- LaC2: Seebeck coefficient (measured) 9.2 μV/K
- Bi1.2Sb0.8Te3 (2.3e+19 carriers per cm³, p-type, in the basal plane, 298 K): Seebeck coefficient (measured) 156 μV/K
- CsBi4Te6 (n-type, doped with 1.0% Te; peak value; carrier density 1.16e19 at 27 K to 1.48e19 per cm3 at 267 K, 167 K): Seebeck coefficient (measured) -101 μV/K
- PbTe0.99965I0.00035 (polycrystal, 5.4e+18 carriers per cm³, n-type, spark plasma sintered, 300 K): Seebeck coefficient (measured) -175 μV/K
- Nb0.982Zr0.018 (polycrystal, high-purity wire, annealed at 1000 C, 280 K): Seebeck coefficient (measured) -0.5 μV/K
- UAsSe (P4/nmm, PbFCl type, along c, 298 K): Seebeck coefficient (measured) 4 μV/K
- K8Ge44 (Pm-3n, polycrystal, type I clathrate, approximate value, hot-pressed, poor metal, framework vacancies, 298 K): Seebeck coefficient (measured) -80 μV/K
- Ta (older Pb reference scale, 200 K): Seebeck coefficient (measured) -1.5 μV/K